Measured properties

In the laboratory, Ta (4p1/2, for Ta) shows a core-level binding energy of 463.4 eV.
In the laboratory, NiO (2p3/2, for Ni) shows a core-level binding energy of 854.4 eV.
In the laboratory, PdCl2 (2p, referenced to C 1s 285.0 eV, for Cl) shows a core-level binding energy of 199.3 eV.
In the laboratory, WO3 (powder, O 1s, used as charge reference, for O, 298 K) shows a core-level binding energy of 530.5 eV.
According to lab measurements, TiS2 (amorphous, film, 2p3/2, for S) has a core-level binding energy of 161.3 eV.
According to lab measurements, LaH2.48 (5p3/2, for La) has a core-level binding energy of 18.5 eV.
According to lab measurements, ZrO2 (Zr 3d3/2, for Zr) has a core-level binding energy of 184.1 eV.
In the laboratory, U (5p3/2, relative to Fermi level, for U) shows a core-level binding energy of 195 eV.
In the laboratory, Bi2S3 (Pnma, polycrystal, 2p1/2; lightly CuCl2-doped sample, Bi at grain boundaries, for S) shows a core-level binding energy of 162.5 eV.
In the laboratory, HfO2 (film, Hf 4f5/2, for Hf) shows a core-level binding energy of 18.7 eV.
In the laboratory, Ba0.9Ce0.1Mn0.7Cu0.3O3 (O 1s, lattice oxygen component, nominal composition, for O) shows a core-level binding energy of 528.8 eV.
In the laboratory, ZnS (3d, for Zn) shows a core-level binding energy of 10.4 eV.
In the laboratory, SrMn0.98Ni0.02O3 (P63/mmc, powder, hexagonal, 2p3/2, Mn4+ component, for Mn) shows a core-level binding energy of 644.2 eV.
According to lab measurements, LaBa0.5Sr0.25Ca0.25Co2O5 (A-site ordered double perovskite, tetragonal, O 1s, lattice oxygen, for O) has a core-level binding energy of 528.8 eV.
According to lab measurements, ZnO (zincite, O 1s, for O) has a core-level binding energy of 530 eV.
In the laboratory, GaP (2p3/2, for P) shows a core-level binding energy of 128.7 eV.